Measured properties

compound & method & work function [eV] \\
\hline
Ba (photocathode, photoelectric threshold) & experiment & 2.5 \\
C (graphite, highly oriented pyrolytic graphite) & experiment & 4.7 \\
Cu (polycrystal, fcc) & experiment & 4.65 \\
I (amorphous) & experiment & 6.8 \\
Au (film, clean film prepared in ultrahigh vacuum) & experiment & 5.28 \\
Nb ((111) face) & experiment & 4.36 \\
LaB6 (polycrystal, Richardson value, 94 to 99% dense, 1800 to 2073 K) & experiment & 2.7 \\
LaB6 (approximate value for thermionic electron gun filament) & experiment & 2.7 \\
B (R-3m, β-B) & experiment & 4.79 \\
Pb (film, disordered, as deposited at 77 K) & experiment & 4.02 \\
Fe (value at 0 K) & experiment & 4.5 \\
W ((100) face, clean surface) & experiment & 4.65 \\
Pt ((331) face, relative to total-emission value 5.32 eV) & experiment & 5.12 \\
TiO2 (P42/mnm, rutile) & experiment & 4.6 \\
CdTe (p-type, approximate value) & experiment & 5.7 \\
Ni ((100) face) & experiment & 5.53 \\
Pr (polycrystal, preferred literature value) & experiment & 2.7 \\
Sc (film, polycrystalline) & experiment & 3.5 \\
Rh (polycrystal, preferred literature value) & experiment & 4.98 \\
W ((116) face) & experiment & 4.2 \\
Ag (polycrystal, preferred literature value) & experiment & 4.3 \\
Al (typical value, very clean surface) & experiment & 4.2 \\
Sn & experiment & 4.39 \\
Re (Richardson plot value) & experiment & 5.2 \\